Experimental results

composition, source, electron mobility [cm²/(V s)]
"C (film, 1e+16 carriers per cm³, diamond, n-type, boron-doped epilayer deuterated then annealed at 520 C, Hall, 300 K)", lab-measured, 430
"GaSb (zincblende, 300 K)", lab-measured, 5000
"Ga0.12In0.88As0.34P0.66 (film, undoped, Hall, 77 K)", lab-measured, 20000
"AlSb (F-43m, zincblende, carrier density below 1e15 cm-3, 300 K)", lab-measured, 200
"Ga2O3 (C2/m, film, 9.5e+17 carriers per cm³, β, Si-doped (001) homoepitaxial film, approximate value, Hall, 298 K)", lab-measured, 42
"InAs (pure material, approximate guide value, 300 K)", lab-measured, 33000
"InN (P63mc, film, 1.5e+18 carriers per cm³, wurtzite, n-type, 1000 nm c-plane film, includes surface accumulation layer, Hall)", lab-measured, 1200
"HgTe (maximum value, 77 K)", lab-measured, 120000
"ZnO (2e+18 carriers per cm³, n-type, gas-phase grown, Hall, 298 K)", lab-measured, 183
"Bi12TiO20 (trap-limited, under illumination, dc field 12 kV/cm, drift, 293 K)", lab-measured, 0.0031
As (305 K), lab-measured, 460
"InP (n-type, donor density 1e17 cm-3, 300 K)", lab-measured, 3200
"GaSb (approximate value, 300 K)", lab-measured, 4000
"In2O3 (film, doped with 1 wt% Hf oxide (target), sputtered at 150 C, polycrystalline, annealed in air at 220 C, Hall)", lab-measured, 79.6
"In0.013Ga0.987As (1e+07 carriers per cm³, semi-insulating, average of several samples, Hall, 298 K)", lab-measured, 6652
"As2Se23 (amorphous, trap-limited drift mobility, drift)", lab-measured, 0.00013
"AlP (F-43m, zincblende, high purity, 300 K)", lab-measured, 80
HgS, lab-measured, 150
"Si (doping 1e14 cm-3, 300 K)", lab-measured, 1450
"InSb (pure material, approximate guide value, 300 K)", lab-measured, 78000
CdGeP2 (298 K), lab-measured, 100
"Mg2Si0.2Sn0.8 (1.8e+20 carriers per cm³, n-type, Sb-doped (y = 0.015), 298 K)", lab-measured, 69.4
"GaAs (F-43m, zincblende, lattice mobility, 300 K)", lab-measured, 8600
"VO2 (semiconducting, Hall, 298 K)", lab-measured, 0.4